Ti (polycrystal, β, high-energy term of two-exponential fit, for Co, 1183 to 1923 K) | experimental | activation energy of diffusion 61.3 kcal/mol
Cr2O3 (polycrystal, for Fe, 1173 to 1373 K) | experimental | activation energy of diffusion 44 kcal/mol
Te (for Ag, 273 to 463 K) | experimental | activation energy of diffusion 13.8 kcal/mol
CaAl2Si2O8 (anorthite, anhydrous, gas exchange, for O) | experimental | activation energy of diffusion 56.3 kcal/mol
Ni (for H) | experimental | activation energy of diffusion 8.4 kcal/mol
SiO2 (quartz, for Li, along c, 573 to 773 K) | experimental | activation energy of diffusion 20.5 kcal/mol
Ni0.873Ti0.127 (for Fe, 1223 to 1523 K) | experimental | activation energy of diffusion 71.2 kcal/mol
Zr (polycrystal, α, for Ta, 973 to 1073 K) | experimental | activation energy of diffusion 70 kcal/mol
Zr0.9726Sn0.0274 (for Zr, 1013 to 1100 K) | experimental | activation energy of diffusion 64 kcal/mol
Cu0.804Ni0.093Zn0.103 (polycrystal, for Zn, 1023 to 1278 K) | experimental | activation energy of diffusion 46.8 kcal/mol
Pb0.13Tl0.87 (for Tl, 479 to 594 K) | experimental | activation energy of diffusion 25.53 kcal/mol
Li (polycrystal, purity listed as 92.5%, for Au, 320 to 426 K) | experimental | activation energy of diffusion 10.49 kcal/mol